Values from experiment

In the laboratory, P (black phosphorus, direct, bulk) shows a band gap of 0.35 eV.

In the laboratory, GeBi4Te7 (0 K) shows a band gap of 0.22 eV.

According to lab measurements, Cu2O (p-type) has a band gap of 2.2 eV.

In the laboratory, InP (zincblende, direct, 298 K) shows a band gap of 1.35 eV.

In the laboratory, CdBr2 shows a band gap of 4.5 eV.

In the laboratory, InAs (F-43m, zinc blende) shows a band gap of 0.42 eV.

According to lab measurements, HfSe2 (film, MBE-grown few-layer film, slightly n-type, approximate) has a band gap of 1.1 eV.

According to lab measurements, Ge8Sb2Te6Se5 (crystalline state) has a band gap of 0.66 eV.

In the laboratory, NaBr shows a band gap of 7.1 eV.

According to lab measurements, SrTiO3 (cubic perovskite, stated as direct at zone centre) has a band gap of 3.3 eV.

According to lab measurements, SiC (optical absorption, 300 K) has a band gap of 2.86 eV.

According to lab measurements, GaP (indirect (Δ), 300 K) has a band gap of 2.27 eV.

According to lab measurements, LiNbO3 has a band gap of 3.8 eV.

In the laboratory, Si (indirect, 298 K) shows a band gap of 1.1 eV.

In the laboratory, YbTe (Fm-3m) shows a band gap of 2.0 eV.

In the laboratory, As2Te3 (approximate value, p-type) shows a band gap of 0.6 eV.